{"formula": "U (Im-3m, γ, for Fe)", "source": "measured", "activation energy of diffusion [kcal/mol]": 12}
{"formula": "Ge (for Te, 1043 to 1173 K)", "source": "measured", "activation energy of diffusion [kcal/mol]": 56}
{"formula": "Fe (α, for Fe)", "source": "measured", "activation energy of diffusion [kcal/mol]": 57}
{"formula": "Cd (for Cd)", "source": "measured", "activation energy of diffusion [kcal/mol]": 17.6}
{"formula": "Zn0.9911Ag0.0089 (for Ag, in the basal plane, 593 to 688 K)", "source": "measured", "activation energy of diffusion [kcal/mol]": 28.01}
{"formula": "Ti (polycrystal, β, for Ag, 1213 to 1843 K)", "source": "measured", "activation energy of diffusion [kcal/mol]": 43.2}
{"formula": "Ta (bcc, about 3 at% O, below 1200 °C, for O)", "source": "measured", "activation energy of diffusion [kcal/mol]": 22.9}
{"formula": "Ti (polycrystal, β, second of two listed Arrhenius terms, for Ti, 1173 to 1813 K)", "source": "measured", "activation energy of diffusion [kcal/mol]": 60}
{"formula": "Cu (interdiffusion, at 0 at.% Al, for Al, 985 to 1270 K)", "source": "measured", "activation energy of diffusion [kcal/mol]": 44.24}
{"formula": "SiO2 (amorphous, water diffusion, approximate, for H2O)", "source": "measured", "activation energy of diffusion [kcal/mol]": 17}
{"formula": "MgO (in Ar, for Mg)", "source": "measured", "activation energy of diffusion [kcal/mol]": 63.5}
{"formula": "Se (polycrystal, for Ge)", "source": "measured", "activation energy of diffusion [kcal/mol]": 9.2}